formula, source, melting point [°C]
Y3Al5O12, lab-measured, 1970
GeAsSe (incongruent), lab-measured, 630
PuF6, lab-measured, 51
Mg (99.99% purity), lab-measured, 650
CuCl, lab-measured, 430
BeCl2, lab-measured, 415
Si2H6, lab-measured, -133
PdAs2 (congruent), lab-measured, 800
Rb3SmF6 (congruent), lab-measured, 916
TiBe3, lab-measured, 1450
Sc5Re24, lab-measured, 2580
"TlMnF3 (Pm-3m, cubic perovskite, approximate)", lab-measured, 820